Experimental results

SiO2 (α-cristobalite, 298 K) | experimental | unit cell a = 4.97 Å, c = 6.93 Å